Measured properties

## NdS (apparent moment at ordinary temperatures, for Nd)
Experimental results
effective paramagnetic moment: 3.62 μB

## Er (metal, paramagnetic state, for Er)
Experimental results
effective paramagnetic moment: 9.9 μB

## K3CuF6 (for Cu)
Experimental results
effective paramagnetic moment: 2.83 μB

## TmBa2Cu3O7 (orthorhombic 1-2-3, for Tm)
Experimental results
effective paramagnetic moment: 7.9 μB